Values from experiment

| compound | defect level above the valence band [eV], lab-measured |
|---|---|
| C (diamond, acceptor, for B) | 0.35 |
| Si (hole trap, for Fe-O complex) | 0.32 |